What is the gap of niobium disulfide (NbS2)? It has none, as it is a metal.

What is the gap of MnNb3S6? It has none, as it is a metal.